Er (P63/mmc, hcp) was studied experimentally, and its Curie temperature equals 20 K.
CdFeSnS4 was studied experimentally, and its Curie temperature equals 145 K.
Ni50Mn20Fe5Ga25 (austenite) was studied experimentally, and its Curie temperature equals 411 K.
As measured, CrS1.17 (trigonal, ferrimagnetic; antiferromagnetic below 153 K) is found to have a Curie temperature of 307 K.
As measured, Fe2MnSi (powder, approximate, extrapolated from hyperfine field) is found to have a Curie temperature of 240 K.
As measured, GdCo2 is found to have a Curie temperature of 413 K.
Fe1.54Al0.46O3 was studied experimentally, and its Curie temperature equals 810 K.
CoMnO3 (R-3, ilmenite) was studied experimentally, and its Curie temperature equals 391 K.
YCo12B6 (polycrystal, SrNi12B6 type) was studied experimentally, and its Curie temperature equals 152 K.
Ba2FeMoO6 (double perovskite) was studied experimentally, and its Curie temperature equals 367 K.
As measured, La0.7Sr0.1K0.2MnO3 is found to have a Curie temperature of 328 K.
As measured, Ni0.6Zn0.4Fe2O4 is found to have a Curie temperature of 625 K.